{"formula": "NaF (Fm-3m, rocksalt, low-temperature limit)", "source": "experimental", "Grüneisen parameter": 0.92}
{"formula": "AlPO4 (α-quartz type, 298 K)", "source": "experimental", "Grüneisen parameter": 0.608}